Laboratory data

- Cs2O: formation enthalpy (lab-measured) -82.2 kcal/mol